{"formula": "Sn (grey, 298 K)", "source": "measured", "formation enthalpy [kJ/mol]": -2}
{"formula": "TiN (Fm-3m, rock-salt (B1), 293 K)", "source": "measured", "formation enthalpy [kJ/mol]": -338}